Experimental results

Measurements on Ba0.6K0.4BiO3 (Pm-3m, cubic perovskite, onset, in 19 Oe field) yield a superconducting temperature of 30 K. Measurements on Nb0.18Re0.82 (I-43m, alpha-Mn type, cI58) yield a superconducting temperature of 9.7 K. Measurements on LuRh4B4 yield a superconducting temperature of 12 K. Measurements on YBa2Cu3O7 (film, onset, on Ni/NiO/YSZ/Y2O3 tape, reel-to-reel) yield a superconducting temperature of 91 K. Measurements on UBe13 (Fm-3c, NaZn13 type, higher-Tc variant, set by processing) yield a superconducting temperature of 0.9 K. Measurements on PdH (Fm-3m, NaCl structure) yield a superconducting temperature of 9.5 K. Measurements on Tl2Ba2CuO6 (2201, ideal formula) yield a superconducting temperature of 90 K. By experiment, one obtains for Hg (solid, approximate) a superconducting temperature of 4.2 K.